Mo8P5
Energy gap: 0 eV

InMo3Se3
Energy gap: 0 eV